Researchers measured Si3N4 (ceramic, grain size 500 nm, load 1 N, 99% dense) and found that its Vickers hardness is 32.5 GPa. Researchers measured Al2O3 (ceramic, α, sintered, 1 kg load, 15 s, 773 K) and found that its Vickers hardness is 8 GPa. When VC (Fm-3m, (001) face, rocksalt, along [100], 623 K) is measured, the Vickers hardness is 18.03 GPa. When Ni0.76Al0.24 (298 K) is measured, the Vickers hardness is 2.16 GPa. Researchers measured Ge ((111) face, load 50 gf, 298 K) and found that its Vickers hardness is 9.2 GPa. When Si ((111) face, 50 g load) is measured, the Vickers hardness is 10.8 GPa. Researchers measured GaN (0.5 N load, 298 K) and found that its Vickers hardness is 10.8 GPa. Researchers measured SiC (ceramic) and found that its Vickers hardness is 27.47 GPa. Researchers measured Al2O3 (polycrystal) and found that its Vickers hardness is 16.5 GPa. When TiO2 (P42/mnm, (100) face, rutile, 100 gf load, diamond-ground surface) is measured, the Vickers hardness is 12.9 GPa. Researchers measured Sc0.1Ce0.01ZrO2 (ceramic, β (rhombohedral), 9.8 N load) and found that its Vickers hardness is 13.78 GPa. When HfO2 is measured, the Vickers hardness is 7.64 GPa. Researchers measured ZnO and found that its Vickers hardness is 4.7 GPa. When Al2O3 (ceramic, grain size 0.5 um, 99.1% dense, 100 N load) is measured, the Vickers hardness is 25 GPa. When SiC (ceramic, hot pressed 2200 C with 1.25 wt% AlN additive, mostly 6H) is measured, the Vickers hardness is 22.4 GPa. When Sr is measured, the Vickers hardness is 0.14 GPa. Researchers measured CaF2 (Fm-3m, fluorite) and found that its Vickers hardness is 1.961 GPa. When U (α) is measured, the Vickers hardness is 1.96 GPa. When C (diamond) is measured, the Vickers hardness is 100 GPa. When Si3N4 (ceramic, sintered with 5.56% Y2O3 and 1.85% Al2O3, 99.5% dense, 298 K) is measured, the Vickers hardness is 14.4 GPa. Researchers measured CN0.24 (film, polycrystalline film by reactive pulsed laser deposition) and found that its Vickers hardness is 21 GPa. Researchers measured Cr3C2 (orthorhombic) and found that its Vickers hardness is 13.5 GPa. When La (annealed, 293 K) is measured, the Vickers hardness is 0.363 GPa. When TiN is measured, the Vickers hardness is 20.58 GPa. When KCl (forged single crystal, 298 K) is measured, the Vickers hardness is 0.15 GPa. When TiC is measured, the Vickers hardness is 29 GPa. Researchers measured SiC (ceramic, pressureless sintered Regular Hexoloy, residual porosity, density 3.152 g/cm3) and found that its Vickers hardness is 23.4 GPa. When Si3N4 (load 30 kgf) is measured, the Vickers hardness is 15 GPa. When BeO (polycrystal, minimum versus grain size, 100 um grains, 1-2 kg load, 298 K) is measured, the Vickers hardness is 8 GPa. When B (R-3m, α (rhombohedral)) is measured, the Vickers hardness is 42 GPa. When C (diamond, 298 K) is measured, the Vickers hardness is 85 GPa. When W2B5 is measured, the Vickers hardness is 26.46 GPa.